GaAs0.2Sb0.8
Band gap: 0.68 eV

Ga₂S₃
Band gap: 2.84 eV